Experiments find that LaCl3 (anhydrous, given as relative density) has a density of 3.8 g/cm³.